NH4ClO4 (solid, least principal value) | lab-measured | refractive index 1.5
AlF3 (film, at 230 nm) | lab-measured | refractive index 1.4
Ca2SiO4 (at 589 nm, γ (shannonite), greatest principal value) | lab-measured | refractive index 1.7
GaSe (at 3000 nm, in the basal plane) | lab-measured | refractive index 2.9